Experiment gives CdDy4S7 (monoclinic) a monoclinic angle β of 105.64 °.